Reported measurements

Q: What hole mobility has been measured for InP (Zn-implanted p-type layer, annealed 750 C, sheet hole concentration 2.5e14 cm-2, Hall)?
A: 50 cm²/(V s).

Q: What hole mobility has been measured for CuGaO2 (film, 1.7e+18 carriers per cm³, delafossite, p-type epitaxial film, Hall, 298 K)?
A: 0.23 cm²/(V s).

Task: give the experimental result for C (Fd-3m, film, diamond, CVD film).
Answer: hole mobility 480 cm²/(V s)

Q: What hole mobility has been measured for Ge0.82Mn0.18Te (polycrystal, 2.8e+21 carriers per cm³, rhombohedral, 298 K)?
A: 4.69 cm²/(V s).